Measured properties

- CdS (at 633 nm, hexagonal (6mm), r33, clamped): Pockels coefficient (measured) 2.4 pm/V
- Ba2NaNb5O15 (at 633 nm, r13, unclamped): Pockels coefficient (measured) 15 pm/V
- LiTaO3 (at 633 nm, trigonal 3m, r33, unclamped): Pockels coefficient (measured) 30.5 pm/V
- GaAs (F-43m, at 1150 nm, zincblende, r41, unclamped): Pockels coefficient (measured) 1.43 pm/V
- LiNbO3 (at 3390 nm, r42, clamped): Pockels coefficient (measured) 23 pm/V
- CdTe (F-43m, at 1000 nm, zincblende, r41): Pockels coefficient (measured) 4.5 pm/V
- NH4H2PO4 (tetragonal, r63): Pockels coefficient (measured) 8.5 pm/V
- Ba2NaNb5O15 (at 633 nm, orthorhombic, r13, at 90 MHz): Pockels coefficient (measured) 6.1 pm/V